Experimental results

[lab-measured] GaAs (cesiated photocathode): band gap = 1.4 eV
[lab-measured] RbHgSbSe3 (monoclinic): band gap = 1.75 eV
[lab-measured] GaN (P63mc, wurtzite, direct, at zone centre, 298 K): band gap = 3.42 eV
[lab-measured] CaS (face-centred cubic): band gap = 4.41 eV
[lab-measured] NaPb18SbTe20 (cubic): band gap = 0.37 eV
[lab-measured] ZnS (wurtzite, direct, 300 K): band gap = 3.78 eV
[lab-measured] Sr3Ti2O7 (powder): band gap = 3.2 eV
[lab-measured] GaSe (film, electrodeposited layer): band gap = 2.0 eV
[lab-measured] AgBr (Fm-3m, rock-salt): band gap = 2.7 eV
[lab-measured] ZnS (zincblende): band gap = 3.6 eV
[lab-measured] Kr (solid, exciton absorption series limit, 4.2 K): band gap = 11.62 eV
[lab-measured] ZrS2 (film, 10-20 nm thick CVD sheets on sapphire, end member of alloy series): band gap = 1.86 eV
[lab-measured] SnO2: band gap = 3.68 eV
[lab-measured] CdSe (P63mc, wurtzite): band gap = 1.84 eV
[lab-measured] Hf3N4 (cubic (c-Hf3N4)): band gap = 1.8 eV
[lab-measured] GaAs (film, 6.4e+18 carriers per cm³, p-type, heavily C-doped, narrowed gap with band tailing, photoluminescence low-energy edge, 298 K): band gap = 1.34 eV
[lab-measured] InSe (γ (InSe-I), 298 K): band gap = 1.27 eV
[lab-measured] CaO (direct, optical): band gap = 6.9 eV
[lab-measured] CsI: band gap = 6.0 eV
[lab-measured] GaAs (direct, diode laser context): band gap = 1.51 eV
[lab-measured] CuGaSe2: band gap = 1.65 eV
[lab-measured] Gd2O3: band gap = 5.2 eV
[lab-measured] CuInSe2: band gap = 1.01 eV
[lab-measured] BiNbO4: band gap = 2.6 eV